Values from experiment

[experimental] La0.75Sr0.25Mn0.85Cr0.15O3: Curie temperature = 317 K
[experimental] DyFeSi (P4/nmm, PbFCl type): Curie temperature = 110 K
[experimental] La0.95Ba0.05MnO3 (approximate, nearly stoichiometric): Curie temperature = 160 K
[experimental] Tb (P63/mmc, hcp): Curie temperature = 219 K
[experimental] NdOs4P12 (filled skutterudite): Curie temperature = 1.15 K
[experimental] Ca2FeReO6 (P21/c, double perovskite): Curie temperature = 540 K
[experimental] CrUS3 (Pnma, CrUS3 type, weak ferromagnetic component): Curie temperature = 110 K
[experimental] Pr0.38Nd0.36Pb0.26MnO3: Curie temperature = 185 K
[experimental] Cu(NH4)2Br4(H2O)2: Curie temperature = 1.773 K
[experimental] Fe0.50Ni0.05Pt0.45 (P4/mmm, film, L1_0, obtained by extrapolation): Curie temperature = 750 K
[experimental] CoCr2O4 (Fd-3m, spinel): Curie temperature = 100 K
[experimental] La0.7Sr0.3Mn0.95Cr0.05O3 (polycrystal, perovskite): Curie temperature = 346 K